Laboratory data

As measured, KBr is found to have a band gap of 7.6 eV.
As measured, Se (polycrystal, hexagonal, indirect, from fit to absorption edge, photovoltaic absorption edge, 298 K) is found to have a band gap of 1.79 eV.
As measured, CaF2 (Fm-3m, fluorite, low temperature) is found to have a band gap of 12.2 eV.
InN (P63mc, film, 7.5e+18 carriers per cm³, wurtzite, n-type, renormalised gap, Burstein-Moss shift removed, residual strain, spectroscopic ellipsometry) was studied experimentally, and its band gap equals 0.57 eV.
AlP (F-43m, zincblende, indirect, extrapolated to 0 K, 0 K) was studied experimentally, and its band gap equals 2.52 eV.
AgBr (indirect) was studied experimentally, and its band gap equals 2.68 eV.
Si (Fd-3m, diamond, indirect, 298 K) was studied experimentally, and its band gap equals 1.14 eV.
Al0.35Ga0.15In0.5P (film, direct, lattice-matched to GaAs) was studied experimentally, and its band gap equals 2.3 eV.
Ca2Pb (from conductivity slope or optical absorption edge, not stated which, 298 K) was studied experimentally, and its band gap equals 0.46 eV.
As measured, Al2O3 (amorphous, film) is found to have a band gap of 6.2 eV.
As measured, VO2 (insulating phase) is found to have a band gap of 0.6 eV.
As measured, Ta2O5 (orthorhombic) is found to have a band gap of 3.8 eV.
CdGa2S4 (I-4, defect chalcopyrite, 298 K) was studied experimentally, and its band gap equals 3.44 eV.
In2Se3 (γ, approximate) was studied experimentally, and its band gap equals 2.0 eV.
As measured, P (black phosphorus, direct, bulk, approximate) is found to have a band gap of 0.36 eV.
CuGaSe2 (bulk sample grown by CVD) was studied experimentally, and its band gap equals 1.66 eV.
Ga0.5In0.5P (F-43m, film, disordered zincblende, direct, residual disordered regions in partially ordered film, electroreflectance, 15 K) was studied experimentally, and its band gap equals 1.98 eV.
As measured, GaN is found to have a band gap of 3.51 eV.
SiO2 (amorphous, vitreous, approximate value) was studied experimentally, and its band gap equals 9.0 eV.
As measured, PbTe (Fm-3m, rock salt, direct, approximate, 298 K) is found to have a band gap of 0.3 eV.
As measured, BiOBr (indirect) is found to have a band gap of 2.75 eV.
Ru2Ge3 (polycrystal, room-temperature modification, thermal gap, resistivity vs temperature, 550 to 700 K) was studied experimentally, and its band gap equals 0.52 eV.
PbO was studied experimentally, and its band gap equals 2.0 eV.
As measured, SnS is found to have a band gap of 1.01 eV.